Reported measurements

- RbMnF4 (collinear): magnetic order (experimental) antiferromagnetic
- UIn3 (Pm-3m, AuCu3 type): magnetic order (experimental) antiferromagnetic
- MnPS3: magnetic order (experimental) antiferromagnetic
- Er (conical structure): magnetic order (experimental) ferromagnetic
- NaGdMnWO6 (P21): magnetic order (experimental) antiferromagnetic
- Fe0.749Al0.251 (Fe3Al-ordered): magnetic order (experimental) ferromagnetic
- Eu3In2P4 (canted; saturates ferromagnetically above about 1 T): magnetic order (experimental) antiferromagnetic
- HoAu2In (Fm-3m, L2_1 (Heusler)): magnetic order (experimental) antiferromagnetic
- V2O3 (low-temperature distorted corundum phase): magnetic order (experimental) antiferromagnetic
- HoMnO3 (orthorhombic perovskite, E-type collinear zigzag order): magnetic order (experimental) antiferromagnetic
- Dy3Al5O12 (metamagnet, low-field state, 1.375 K): magnetic order (experimental) antiferromagnetic
- UNi2 (polycrystal, Laves phase): magnetic order (experimental) ferromagnetic